- Mg3TeO6 (rhombohedral Mg3TeO6 type): unit cell (measured) a = 8.6 Å, c = 10.32 Å
- Ca7Si2P2O16 (P-3m1): unit cell (measured) a = 5.39 Å, c = 7.06 Å
- DyNiAl (P-62m, ZrNiAl type): unit cell (measured) a = 6.99 Å, c = 3.82 Å
- Mg(AuF6)2 (P-4, powder): unit cell (measured) a = 4.94 Å, c = 7.71 Å